Values from experiment

## Pb10.6Cu1.8Ag0.2Sb15.3S34.5 (Pnnm, tintinaite)
Measured results
density: 5.48 g/cm³

## Cu6PS5Br (F-43m, 298 K)
Measured results
density: 4.68 g/cm³

## CaO2 (I4/mmm, C11)
Measured results
density: 3.23 g/cm³

## RbMnF3 (298 K)
Measured results
density: 4.298 g/cm³

## AgInSe2 (I-42d, chalcopyrite)
Measured results
density: 5.8 g/cm³

## TiO2 (amorphous, film, reactive ion plated, 286 nm thick, 180 C substrate)
Measured results
density: 3.8 g/cm³

## Li2CrO4(H2O)2 (298 K)
Measured results
density: 2.15 g/cm³

## Ti0.596Nb0.404 (Im-3m, bcc, annealed 65 h at 1700 C)
Measured results
density: 6.189 g/cm³

## CaB3O3(OH)5(H2O) (P-1, meyerhofferite, calculated from measured cell)
Measured results
density: 2.125 g/cm³

## ThB18 (observed density, structure undetermined)
Measured results
density: 4.42 g/cm³

## BaBr2(H2O)2 (listed as specific gravity)
Measured results
density: 3.69 g/cm³

## Mo2C (cph (L'_3), theoretical, from lattice parameters, 293 K)
Measured results
density: 9.18 g/cm³

## CaF2 (Fm-3m, fluorite, approximate specific gravity of mineral)
Measured results
density: 3.18 g/cm³

## Sr8Ga16Ge30 (X-ray density from lattice parameters)
Measured results
density: 5.4 g/cm³

## Pt0.8987Ir0.1013 (composition converted from weight percent)
Measured results
density: 21.53 g/cm³

## CsClO4 (cubic, above 498 K)
Measured results
density: 3.01 g/cm³

## KCu2(CN)3(H2O) (P21/c, X-ray density)
Measured results
density: 2.359 g/cm³

## Re3B
Measured results
density: 19.355 g/cm³

## Cd (293 K)
Measured results
density: 8.648 g/cm³

## NiSO4(H2O)6 (P41212, α)
Measured results
density: 2.0742 g/cm³

## Sc (P63/mmc, alpha, hcp Mg type)
Measured results
density: 2.985 g/cm³

## Tl4V2O7 (292 K)
Measured results
density: 8.21 g/cm³

## Cs2O3 (I-43d, cubic D7_3)
Measured results
density: 4.25 g/cm³

## Ce2Al22O36 (β-Al2O3 type)
Measured results
density: 4.07 g/cm³

## NaB5O8(H2O)5 (C2/c, sborgite, synthetic)
Measured results
density: 1.713 g/cm³

## MgSiO3 (enstatite)
Measured results
density: 3.22 g/cm³

## LiReO4 (P-1)
Measured results
density: 4.81 g/cm³

## PbO2 (β)
Measured results
density: 9.63 g/cm³

## Nb (bcc, 293 K)
Measured results
density: 8.6 g/cm³

## Pt0.851Ni0.149
Measured results
density: 20 g/cm³

## Sm6NiGe2S14 (hexagonal, X-ray density from lattice parameters)
Measured results
density: 5.233 g/cm³

## FeS2 (Pnnm, marcasite, 298 K)
Measured results
density: 4.885 g/cm³